According to lab measurements, Ag8SiO4S2 (tetragonal, calculated from X-ray cell) has a density of 7.77 g/cm³.

In the laboratory, ZnFe4(SO4)6(OH)2(H2O)20 (P-1, zincocopiapite) shows a density of 2.09 g/cm³.